Fe2O3 (R-3c, Al2O3 type (corundum), mean distance, six-coordinate metal, for Fe-O) by measurement -> bond length 2.03 Å
FeTiO3 (R-3, ilmenite, mean over octahedron, for Ti-O) by measurement -> bond length 1.98 Å
Zn (cph, for Zn-Zn) by measurement -> bond length 2.66 Å
Ti2Nb6Cl14O4 (mean, inner Cl ligand, for Nb-Cl) by measurement -> bond length 2.454 Å
IrP3 (Im-3, skutterudite, shorter edge of anion ring, for P-P, 298 K) by measurement -> bond length 2.23 Å
YBa2Cu3O6 (P4/mmm, powder, tetragonal, Cu1-O4 bond, for Cu-O, 296 K) by measurement -> bond length 1.807 Å
KBH4 (Fm-3m, face-centred cubic, for K-B) by measurement -> bond length 3.36 Å
LiNbO3 (longer Nb-O bonds, for Nb-O) by measurement -> bond length 2.11 Å
Rb2CrO4 (orthorhombic β-K2SO4 type, mean for one of two Rb sites, for Rb-O) by measurement -> bond length 3.19 Å
LaMnO3 (Pnma, orthorhombic perovskite, Mn-O(I), middle bond of distorted octahedron, for Mn-O, 4.2 K) by measurement -> bond length 1.959 Å
Na2Co(SO4)2(H2O)4 (P21/c, cobalt blödite, mean, for Co-O) by measurement -> bond length 2.11 Å
AmO2 (Fm-3m, fluorite, for Am-O) by measurement -> bond length 2.33 Å
AuCN (for Au-N) by measurement -> bond length 1.97 Å
InAs (F-43m, zincblende, for In-As) by measurement -> bond length 2.61 Å
Ca2B6O11(H2O)5 (colemanite, phase I, hydroxyl O(5)-H(54), site C, for O-H, 296 K) by measurement -> bond length 0.98 Å
C (diamond, deduced from lattice constant, for C-C) by measurement -> bond length 1.54 Å